Fe0.717Al0.283 was studied experimentally, and its saturation magnetisation equals 0.804 T. Fe (293 K) was studied experimentally, and its saturation magnetisation equals 2.153 T. As measured, (Ni0.8Fe0.2)0.90Gd0.10 (film, 30 nm sputtered film on glass, Ta cap) is found to have a saturation magnetisation of 0.527 T. NiFe2O4 (Fd-3m, film, spinel, on Nd3Ga5O12, annealed at 1100 C for 3 h) was studied experimentally, and its saturation magnetisation equals 0.335 T.